Values from experiment

In the laboratory, Al (ideal, residual resistivity subtracted, 295 K) shows a resistivity of 2.7 μΩ cm.
In the laboratory, Ta2Si (I4/mcm, C16) shows a resistivity of 124 μΩ cm.
According to lab measurements, Cu (listed as dc conductivity, 298 K) has a resistivity of 1.7 μΩ cm.
In the laboratory, Ta (Im-3m, bcc, 1273 K) shows a resistivity of 54 μΩ cm.
According to lab measurements, TiN (film, PVD film) has a resistivity of 129 μΩ cm.
According to lab measurements, Re (P63/mmc, hcp (A3), 1273 K) has a resistivity of 76 μΩ cm.
According to lab measurements, Cu0.706Zn0.294 (polycrystal, 293 K) has a resistivity of 6.1 μΩ cm.
According to lab measurements, Sc (hcp) has a resistivity of 51 μΩ cm.
According to lab measurements, Ag0.949Pd0.051 (polycrystal, 350 K) has a resistivity of 4 μΩ cm.
According to lab measurements, Pr (approximate, 300 K) has a resistivity of 80 μΩ cm.
In the laboratory, W (Im-3m, A2, 273 K) shows a resistivity of 4.9 μΩ cm.
In the laboratory, Al (commercially pure metal, 293 K) shows a resistivity of 2.7 μΩ cm.
According to lab measurements, ZrN (Fm-3m, NaCl type) has a resistivity of 18 μΩ cm.
In the laboratory, Pd (291 K) shows a resistivity of 11 μΩ cm.
According to lab measurements, Mg (300 K) has a resistivity of 4.5 μΩ cm.
According to lab measurements, Cu (annealed, 293 K) has a resistivity of 1.7 μΩ cm.